compound, source, Curie-Weiss temperature [K]
"K2FeF5 (powder, Curie-Weiss fit above 200 K)", experimental, -125
"Au0.924Fe0.076 (quenched spin-glass alloy, Curie-Weiss fit just above T0)", experimental, 4
"BiCr0.9Ga0.1O3 (C2/c, fit 250-400 K)", experimental, -282
"Ge0.9905Mn0.0095Te (polycrystal, 1.2e+21 carriers per cm³, rhombohedrally distorted NaCl)", experimental, 3.3
CoMnGaO4 (spinel), experimental, -264
CuSO4(H2O)5 (field perpendicular to magnetic axis), experimental, -0.6
"LaSrMnWO6 (ordered perovskite, extrapolated from Curie-Weiss region above 400 C)", experimental, -130
SrGa3Cr9O19, experimental, -515